Measured properties

Researchers measured HfBe5 and found that its density is 6.006 g/cm³.
When Ca1.55Eu0.45MnO4 (orthorhombic, calculated from lattice constants) is measured, the density is 4.92 g/cm³.
When Mg(NH2)2 is measured, the density is 1.38 g/cm³.
Researchers measured LiAlSi2O6 (spodumene) and found that its density is 3.13 g/cm³.
When K1.24Lu3Nb6Cl15O6 (Pn-3, X-ray density, 293 K) is measured, the density is 4.372 g/cm³.
When AsSe4 (amorphous, vitreous) is measured, the density is 4.44 g/cm³.
When BeCl2 (Ibam, orthorhombic) is measured, the density is 1.899 g/cm³.
Researchers measured SiC (theoretical (fully dense) density) and found that its density is 3.21 g/cm³.
Researchers measured Na2Ca(CO3)2 (nyerereite, specific gravity) and found that its density is 2.54 g/cm³.
When NaSCN is measured, the density is 1.73 g/cm³.
Researchers measured Sm (293 K) and found that its density is 7.51 g/cm³.
Researchers measured CaHPO4 (triclinic, 289 K) and found that its density is 2.892 g/cm³.
Researchers measured Cu8SiS6 (cubic, calculated from X-ray cell) and found that its density is 5.2 g/cm³.
Researchers measured FeS2 (Pa-3, pyrite) and found that its density is 5.018 g/cm³.
Researchers measured Cr (listed as specific gravity) and found that its density is 7.1 g/cm³.
When Lu (given as specific gravity) is measured, the density is 9.74 g/cm³.
When Al2O3 (whisker) is measured, the density is 3.9 g/cm³.
When Cr (bcc) is measured, the density is 7.23 g/cm³.
When EuGe2 (hexagonal, EuGe2 type) is measured, the density is 6.67 g/cm³.
When Fe2SiO4 (olivine) is measured, the density is 4.4 g/cm³.
When Mg3Al2(SiO4)3 (Ia-3d, pyrope, ideal density of ideal composition) is measured, the density is 3.56 g/cm³.
Researchers measured Ti50Be40Zr10 (amorphous, melt-spun metallic glass ribbon) and found that its density is 4.1 g/cm³.
Researchers measured Ge (cubic, 298 K) and found that its density is 5.313 g/cm³.
Researchers measured Na90Ca36K18(Si108Al108O432)(SO4)36(H2O)6 (kircherite, calculated from X-ray cell) and found that its density is 2.383 g/cm³.